Experimental results

Q: What bond length has been measured for V3Ga (Pm-3n, A15 (Cr3Si type), for V-Ga)?
A: 2.7 Å.

Task: give the experimental result for TeI4 (mean of terminal bonds, for Te-I).
Answer: bond length 2.768 Å

Task: give the experimental result for Eu2SiO4 (Pnma, β, orthorhombic Pnma, average over 10-coordinate Eu1 site, for Eu-O).
Answer: bond length 2.86 Å

Task: give the experimental result for CaB3O4(OH)3(H2O) (P21, colemanite, ferroelectric, water A, O9A-H96A, for O-H).
Answer: bond length 0.93 Å

Q: What bond length has been measured for OsP2 (loellingite, two of the six metal-anion bonds, for Os-P, 298 K)?
A: 2.35 Å.

Q: What bond length has been measured for Al2Si2O5(OH)4 (P1, kaolinite, mean over octahedral site Al(1), for Al-O)?
A: 1.916 Å.

Q: What bond length has been measured for SnPO3F (one of three inequivalent P-O bonds, for P-O)?
A: 1.48 Å.

Q: What bond length has been measured for SnO2 (rutile, for Sn-O)?
A: 2.06 Å.

Task: give the experimental result for Na3Sc2(PO4)3 (rhombohedral, average, 6-coordinate Sc, for Sc-O).
Answer: bond length 2.08 Å

Q: What bond length has been measured for YBa2Cu3O6.66 (Pmmm, powder, orthorhombic, Y-O3 bond, for Y-O, 296 K)?
A: 2.399 Å.

Task: give the experimental result for Bi (R-3m, α, for Bi-Bi, 298 K).
Answer: bond length 3.072 Å

Q: What bond length has been measured for CaBiOF(CO3) (kettnerite, four equal distances, for Bi-O)?
A: 2.29 Å.

Task: give the experimental result for Na8B18Se18 (P21/c, average, bridging Se, BSe3 unit, for B-Se, 298 K).
Answer: bond length 1.993 Å

Task: give the experimental result for Ho7PtI12 (R-3, shorter of two cluster distances, for Ho-Ho).
Answer: bond length 3.816 Å

Task: give the experimental result for Ti2AlN (211 MAX phase, for Ti-N, 10 K).
Answer: bond length 2.086 Å

Q: What bond length has been measured for ReP4 (Pbca, average, P atoms with three P neighbours, for P-P)?
A: 2.196 Å.

Task: give the experimental result for HfSiO4 (I41/amd, zircon, shorter of two R-O distances, for Hf-O).
Answer: bond length 2.1 Å

Task: give the experimental result for HfTe5 (Cmcm, orthorhombic, for Hf-Te).
Answer: bond length 2.94 Å

Q: What bond length has been measured for KZnBr3(H2O)2 (P212121, β, shorter of two K-O distances, for K-O)?
A: 2.78 Å.

Q: What bond length has been measured for LiH3(SeO3)2 (Pc, Se(2)-O(2), for Se-O, 298 K)?
A: 1.691 Å.

Q: What bond length has been measured for MgAlBO4 (sinhalite, mean of six, octahedral Al, for Al-O)?
A: 1.899 Å.

Task: give the experimental result for Cs2ZnBr4 (Pnma, shortest in distorted tetrahedron, for Zn-Br).
Answer: bond length 2.38 Å

Q: What bond length has been measured for B4Cl4 (P42/nmc, for B-Cl)?
A: 1.7 Å.

Task: give the experimental result for Na2SO4 (Fddd, thenardite, for S-O).
Answer: bond length 1.49 Å